Measured properties

SiO (at 488 nm) | experimental | refractive index 2
Mg2B2O5 (at 589 nm, greatest principal value) | experimental | refractive index 1.7
CoCl2 (at 630 nm) | experimental | refractive index 1.5
Na4Ca2Mg3Al8(SO4)10(SiO4)2(OH)10(H2O)40 (at 589 nm, chessexite, middle principal value) | experimental | refractive index 1.5
NaCa3(UO2)(CO3)3(SO4)F(H2O)10 (at 589 nm, schroeckingerite, greatest principal value) | experimental | refractive index 1.5
SiO2 (amorphous, at 589 nm, Type II, flame-fused quartz) | experimental | refractive index 1.5
KNaCaY2Si6O12(OH)10(H2O)4 (at 589 nm, ashcroftine, in the basal plane) | experimental | refractive index 1.5
Cu (at 206 nm) | experimental | refractive index 1.1
Al (at 413.3 nm) | experimental | refractive index 0.52
AgGaS2 (at 1064 nm, along c, 298 K) | experimental | refractive index 2.4
CaCO3 (at 589 nm, calcite, along c) | experimental | refractive index 1.5
Mg5Fe(PO4)4(H2O)16 (at 589 nm, greatest principal value) | experimental | refractive index 1.6
Cs4BiCl7 (at 589 nm, least principal value) | experimental | refractive index 1.7
SiO2 (amorphous, at 10000 nm) | experimental | refractive index 2.7
(PbMg0.3333Nb0.6667O3)0.62(PbTiO3)0.38 (at 633 nm, tetragonal, in the basal plane, 294 K) | experimental | refractive index 2.6
Mg2P2O7 (mean refractive index) | experimental | refractive index 1.6